Measured properties

## Ba0.5K0.5BiO3 (Pm-3m, cubic perovskite)
Measured results
unit cell: a = 4.27 Å

## Ti5Re4Pd (Pm-3m, CsCl type)
Measured results
unit cell: a = 3.109 Å